Laboratory data

[measured] Ga0.47In0.53As (film, undoped n-type, MBE-grown on InP, highest reported, Hall, 300 K): electron mobility = 8800 cm²/(V s)
[measured] CdS (film, cubic, n-type, chemical bath deposited at 75 C, grain-boundary limited, Hall): electron mobility = 6.517 cm²/(V s)
[measured] FeS2 (Pa-3, pyrite, n-type, synthetic, Hall): electron mobility = 230 cm²/(V s)
[measured] CdSe (film, 1.8e+13 carriers per cm³, evaporated film, through-thickness, trap-free value): electron mobility = 0.267 cm²/(V s)